Reported measurements

Cu (printed as electrical conductivity, 300 K) | experimental | resistivity 1.67 μΩ cm
TiSi2 (film, approximate, typical thin film) | experimental | resistivity 25 μΩ cm
Tb (ideal, residual resistivity subtracted, 273 K) | experimental | resistivity 109 μΩ cm
Au0.265Pd0.735 (polycrystal, 350 K) | experimental | resistivity 26.74 μΩ cm
Ho5Co6Sn18 (I41/acd, Tb5Rh6Sn18 type, 300 K) | experimental | resistivity 188 μΩ cm
Zn (273 K) | experimental | resistivity 5.53 μΩ cm
Cu0.795Mn0.205 (298 K) | experimental | resistivity 59.15 μΩ cm
Sm (polycrystal, 298 K) | experimental | resistivity 91 μΩ cm
Sc | experimental | resistivity 51 μΩ cm
Al90Mn10 (quasicrystal, 300 K) | experimental | resistivity 150 μΩ cm
Ca24Al28O64 (2.3e+21 carriers per cm³, mayenite-type electride C12A7:e-, electrical conductivity, fully electron-exchanged electride) | experimental | resistivity 666.7 μΩ cm
Au (printed as electrical conductivity, 293 K) | experimental | resistivity 2.1 μΩ cm